PtFe is metallic, so its bandgap is 0 eV. For Pt3Y7, the bandgap is zero. Pt2Y is metallic, so its bandgap is 0 eV. EuPt4Ge12 has a bandgap of 0 eV. It is a metal.